Experimental results

compound	cohesive energy (experimental) [kJ/mol]
B (α, enthalpy of atomisation at 298 K, 298.15 K)	562.7
S (enthalpy of formation of gaseous atoms at 298 K, 298 K)	277
Rb (enthalpy of atomization at 298.15 K, 298.15 K)	80.9
Ti (P63/mmc, hcp, heat of atomization at 298 K, 298 K)	470
Gd (enthalpy of atomisation)	397.5
PbCrO4 (standard enthalpy of atomisation at 298 K, 298 K)	2519.2
Sc	378.3
Er (enthalpy of atomisation at 298 K, not 0 K, 298 K)	316.4